- Cu (commercial purity, min. 99.90% Cu, 293 K): resistivity (measured) 1.7 μΩ cm
- Au0.35Pd0.65 (nominal 50 wt% Pd alloy): resistivity (measured) 28 μΩ cm
- Er (along a, 298 K): resistivity (measured) 94.5 μΩ cm
- VB2 (film, deposited film, may depend on deposition, 293 K): resistivity (measured) 16 μΩ cm
- Ni0.777Fe0.223 (78.5% Ni permalloy, heat-treated): resistivity (measured) 16 μΩ cm
- Na (293 K): resistivity (measured) 4.61 μΩ cm
- Zr (293 K): resistivity (measured) 41.05 μΩ cm
- Fe0.894Cr0.100Mo0.006 (polycrystal, bcc, normalized and tempered at 1030 K, 300 K): resistivity (measured) 38.92 μΩ cm
- Ni (ideally pure, 295 K): resistivity (measured) 7.04 μΩ cm
- Fe0.224Ni0.776 (303 K): resistivity (measured) 18.2 μΩ cm
- Cu0.756Ni0.244 (fcc, nominal composition, guide value): resistivity (measured) 30 μΩ cm
- Ni (commercial purity): resistivity (measured) 6.849 μΩ cm
- Pt (Fm-3m, fcc, 295 K): resistivity (measured) 10.42 μΩ cm
- ZrC: resistivity (measured) 68 μΩ cm
- In (polycrystal, rolled foil, 298 K): resistivity (measured) 9.42 μΩ cm
- W (293 K): resistivity (measured) 5.52 μΩ cm
- Pd (Fm-3m, fcc, 273 K): resistivity (measured) 10 μΩ cm
- PdSi (Pnma, MnP type, orthorhombic): resistivity (measured) 20 μΩ cm
- Mo (99.9% pure): resistivity (measured) 6 μΩ cm
- Ce (900 K): resistivity (measured) 112 μΩ cm
- Fe (273 K): resistivity (measured) 8.33 μΩ cm
- Hf (298 K): resistivity (measured) 33.7 μΩ cm
- Nb (ideal resistivity, 200 K): resistivity (measured) 9.55 μΩ cm
- Ni (polycrystal, 298 K): resistivity (measured) 7.12 μΩ cm
- Li0.234Cd0.766 (printed value is electrical conductivity, 573 K): resistivity (measured) 20.1 μΩ cm
- Ag (polycrystal, interconnect wire): resistivity (measured) 1.59 μΩ cm
- Mg (99.93% purity, 313 K): resistivity (measured) 4.99 μΩ cm
- Au (residual resistivity subtracted, 295 K): resistivity (measured) 2.2 μΩ cm
- W (300 K): resistivity (measured) 5.66 μΩ cm
- Cu0.530Ni0.470 (formula converted from nominal weight percent): resistivity (measured) 49.87 μΩ cm
- ZrC0.72 (polycrystal, pressed and sintered, 298 K): resistivity (measured) 130 μΩ cm
- Cd (electrical conductivity, 100 K): resistivity (measured) 2.33 μΩ cm